Reported measurements

By experiment, one obtains for CaCN2 (trigonal, 293 K) a density of 2.29 g/cm³.
Measurements on CaF2 (Fm-3m, fluorite, 298 K) yield a density of 3.183 g/cm³.
By experiment, one obtains for C (polycrystal, graphite, pyrolytic graphite, as deposited below 2500 C) a density of 2.2 g/cm³.
Measurements on Ag4MnSb2S6 (P21/c, samsonite, calculated from X-ray cell) yield a density of 5.5 g/cm³.
Measurements on SbSI yield a density of 5.23 g/cm³.
Measurements on Te (trigonal) yield a density of 6.23 g/cm³.
Measurements on CaF2 (fluorite, specific gravity, rounded) yield a density of 3.2 g/cm³.
By experiment, one obtains for Be2B (cubic) a density of 1.89 g/cm³.
Measurements on Zn4Si2O7(OH)2(H2O) (hemimorphite) yield a density of 3.48 g/cm³.
By experiment, one obtains for HfC (face-centred cubic) a density of 12.7 g/cm³.
Measurements on W2C (close-packed hexagonal) yield a density of 17.2 g/cm³.
Measurements on Y (hex) yield a density of 4.46 g/cm³.